Values from experiment

formula & method & static permittivity \\
\hline
SiO2 (amorphous, vitreous silica, at 1 MHz, synthetic Type III, 573 K) & experiment & 3.9 \\
CaSO4(H2O)2 (gypsum, maximum principal value, along about 12° from z (A-cell)) & experiment & 12 \\
Ta2O5 (film, grown by anodic oxidation) & experiment & 27 \\
KH2AsO4 (unclamped, in the basal plane) & experiment & 54 \\